Reported measurements

Task: give the experimental result for In2O3 (Ia-3, Tl2O3 type, for In-O).
Answer: bond length 2.15 Å

Task: give the experimental result for Se (trigonal, average, for Se-Se).
Answer: bond length 2.373 Å

Q: What bond length has been measured for Ti2.5Sb (P42/mmc, tetragonal, Ti2Bi type, for Ti-Ti)?
A: 2.8 Å.

Task: give the experimental result for P (black phosphorus, orthorhombic, for P-P).
Answer: bond length 2.222 Å